Values from experiment

According to lab measurements, PbSe (upper valence band, approximate) has a valence band width of 5 eV.

In the laboratory, C (Fd-3m, diamond) shows a valence band width of 24 eV.